{"formula": "CrFeCoNi (fcc, tracer diffusion, for Fe)", "source": "measured", "activation energy of diffusion [kJ/mol]": 303}
{"formula": "Fe0.88Zn0.12 (interdiffusion, for Zn, 1068 to 1169 K)", "source": "measured", "activation energy of diffusion [kJ/mol]": 218.1}
{"formula": "Li (for Ag, 340 to 430 K)", "source": "measured", "activation energy of diffusion [kJ/mol]": 52.8}
{"formula": "Nb (for Nb, 1973 to 2373 K)", "source": "measured", "activation energy of diffusion [kJ/mol]": 397.7}
{"formula": "Cu (polycrystal, for Ni, 1053 to 1310 K)", "source": "measured", "activation energy of diffusion [kJ/mol]": 236.5}
{"formula": "MgAl2O4 (for Mg)", "source": "measured", "activation energy of diffusion [kJ/mol]": 359.5}
{"formula": "Nb31Co69 (Fd-3m, C15 Laves, for Nb)", "source": "measured", "activation energy of diffusion [kJ/mol]": 292}
{"formula": "Pu (ε, for Pu, 800 to 900 K)", "source": "measured", "activation energy of diffusion [kJ/mol]": 77.4}